Laboratory data

| compound | defect level above the valence band [eV], experimental |
|---|---|
| GaAs (acceptor level of pair, irradiated and annealed, Cu-doped Te-compensated p-type, for Te_As-V_Ga pair) | 0.12 |
| Ge (acceptor, for Cd) | 0.05 |
| GaAs (second copper level, hole trap HC1, approximate, for Cu) | 0.15 |
| Si (donor, VOH(+), H-implanted, for vacancy-oxygen-hydrogen complex (VOH)) | 0.27 |
| Si (acceptor, for Al) | 0.07 |
| Si (p-type, dislocated crystal etched in copper solution; not substitutional Cu, for Cu-related centre (Cu*_DLTS)) | 0.18 |
| SiC (6H, deep B centre, doublet component, B-diffused, for B) | 0.73 |
| Si (donor, +/0, interstitial Fe with substitutional B, for Fe-B pair) | 0.1 |
| Si (hole trap, for dislocation) | 0.35 |
| SiC (acceptor, for Al) | 0.28 |
| Ge (lower of two Ni levels, p-type samples, for Ni) | 0.23 |
| Si (donor, interstitial site, for interstitial Fe) | 0.39 |
| InSb (acceptor, higher of two levels, for Au) | 0.066 |
| Ge (acceptor, for Cu) | 0.33 |
| Si (for Ag-H complex) | 0.28 |
| GaP (acceptor, Co on Ga site, for Co) | 0.41 |